{"formula": "Si (acceptor, approximate, for Au)", "source": "experimental", "defect level above the valence band [meV]": 615}
{"formula": "Ge (substitutional Cu acceptor, -/2- transition, enthalpy, for Cu)", "source": "experimental", "defect level above the valence band [meV]": 333}
{"formula": "GaAs (acceptor, Ga site, for Be)", "source": "experimental", "defect level above the valence band [meV]": 30}
{"formula": "SiC (P63mc, 4H, acceptor, hexagonal site, for B)", "source": "experimental", "defect level above the valence band [meV]": 647}
{"formula": "SiC (P63mc, 4H, acceptor, average level, for Al)", "source": "experimental", "defect level above the valence band [meV]": 220}
{"formula": "GaP (acceptor ionization energy, for Cd)", "source": "experimental", "defect level above the valence band [meV]": 96.5}
{"formula": "GaN (P63mc, film, wurtzite, acceptor, from temperature dependence of Raman signal, for Mg)", "source": "experimental", "defect level above the valence band [meV]": 172}
{"formula": "GaN (acceptor, for Cd)", "source": "experimental", "defect level above the valence band [meV]": 550}
{"formula": "GaAs (acceptor, Si on As site, for Si)", "source": "experimental", "defect level above the valence band [meV]": 35}
{"formula": "Si (for Tl)", "source": "experimental", "defect level above the valence band [meV]": 260}
{"formula": "GaN (acceptor, for Mg)", "source": "experimental", "defect level above the valence band [meV]": 225}
{"formula": "CdTe (acceptor, Cd site, for Cu)", "source": "experimental", "defect level above the valence band [meV]": 146}
{"formula": "Si (A+ state, second hole bound to neutral acceptor, approximate, for Ga)", "source": "experimental", "defect level above the valence band [meV]": 2}
{"formula": "Ge (double acceptor, 1 MeV irradiated, P or As doped, for divacancy-donor complex (P or As))", "source": "experimental", "defect level above the valence band [meV]": 100}
{"formula": "ZnO (film, acceptor, Li on Zn site, approximate, for Li)", "source": "experimental", "defect level above the valence band [meV]": 150}
{"formula": "SiC (R3m, 15R, acceptor, hexagonal-like site, for B)", "source": "experimental", "defect level above the valence band [meV]": 666}